Experimental results

According to lab measurements, CuFeS2 (constant value given for the temperature range, 292 to 321 K) has a heat capacity of 24 cal/(mol K).
In the laboratory, Ca(OH)2 (single constant value for the range, 276 to 373 K) shows a heat capacity of 21.4 cal/(mol K).